Experimental results

composition	heat of fusion (experimental) [kJ/mol]
ICl (monoclinic)	11
Hg (solid)	2.4
GaCl3	12
FeI2 (P-3m1, C6)	45
MgCl2(H2O)6	34
Cu	14
Mn	13
Cu0.911Ge0.089 (α(Cu) solid solution)	9.7
I2	16
NaCl	30
Sb (gray)	20
HgCl2	19